Values from experiment

Researchers measured MgO (cubic, 298 K) and found that its zone-centre LO phonon is 718 cm⁻¹. Researchers measured RbCl (Fm-3m, NaCl structure, 300 K) and found that its zone-centre LO phonon is 176 cm⁻¹. When ZnO (P63mc, wurtzite, E1) is measured, the zone-centre LO phonon is 579 cm⁻¹. Researchers measured GaAs (film, polycrystalline CVD film on sapphire, low carrier density) and found that its zone-centre LO phonon is 292 cm⁻¹. Researchers measured CdS0.6Se0.4 (CdSe-like mode of two-mode mixed crystal) and found that its zone-centre LO phonon is 196 cm⁻¹. Researchers measured GaN (hexagonal, A1, along c, 298 K) and found that its zone-centre LO phonon is 744 cm⁻¹. When GaN (P63mc, wurtzite, A1, 298 K) is measured, the zone-centre LO phonon is 735 cm⁻¹. Researchers measured GaSb (F-43m, zincblende, 298 K) and found that its zone-centre LO phonon is 237 cm⁻¹. When AlSb (F-43m, zincblende, 298 K) is measured, the zone-centre LO phonon is 345 cm⁻¹. When CdS (P63mc, wurtzite, A1) is measured, the zone-centre LO phonon is 300 cm⁻¹. When BaF2 is measured, the zone-centre LO phonon is 338 cm⁻¹. When PbTe (polycrystal, cold-pressed pellet of melt-grown material) is measured, the zone-centre LO phonon is 101.4 cm⁻¹.